Measured properties

As measured, C (Fd-3m, diamond, load 50-1000 g) is found to have a Vickers hardness of 10000 kgf/mm².
Fe0.9582Rh0.0418 (188 K) was studied experimentally, and its Vickers hardness equals 135 kgf/mm².
Pt0.831Pd0.169 (annealed) was studied experimentally, and its Vickers hardness equals 80 kgf/mm².
As measured, Bi2Te3 (tellurbismuth, natural mineral, 100 g load) is found to have a Vickers hardness of 21 kgf/mm².
As measured, Mo0.879W0.121 (77 K) is found to have a Vickers hardness of 429 kgf/mm².
HfN was studied experimentally, and its Vickers hardness equals 1640 kgf/mm².
As measured, Si3N4 (ceramic, 97% dense) is found to have a Vickers hardness of 1600 kgf/mm².
Mo (99.9% pure, recrystallised) was studied experimentally, and its Vickers hardness equals 190 kgf/mm².
As measured, KH2PO4 (I-42d, KDP structure, along c) is found to have a Vickers hardness of 132 kgf/mm².
Co (100 g load, mechanically polished) was studied experimentally, and its Vickers hardness equals 264 kgf/mm².
As measured, Pb3As4S9 (P-1, baumhauerite) is found to have a Vickers hardness of 179 kgf/mm².
As measured, Rh0.38Cu0.62 (microhardness HV0.02) is found to have a Vickers hardness of 304 kgf/mm².